Laboratory data

NaI (limit at 0 K, elastic) by measurement -> Debye temperature 167.5 K
KCl (approximate high-temperature limit, calorimetric) by measurement -> Debye temperature 236 K
ZrB2 (resistivity) by measurement -> Debye temperature 700 K
Ca3Mn2Ge3O12 (garnet, calorimetric) by measurement -> Debye temperature 480 K